Laboratory data

| compound | density [g/cm³], measured |
|---|---|
| Ag0.5Pb1.75GeSeS3 (cubic, calculated from lattice parameter) | 6.221 |
| H2(UO2)2(AsO4)2(H2O)8 (P4/nmm, troegerite, synthetic) | 3.55 |
| Ca4Pb6Cl2Si6O21 (nasonite) | 5.43 |
| Be3Al2Si6O18 (beryl, natural emerald, trace Cr, Burbar Colombia) | 2.7 |